Ni (amorphous, film, thin amorphous film) was studied experimentally, and its resistivity equals 100 μΩ cm.